The conduction band of VO2 lies 0.65 eV above its valence band. Consider Fe2TiO5, which has an energy gap of 2.2 eV.